CrO2 (10 K) by measurement -> saturation moment per atom 0.64 μB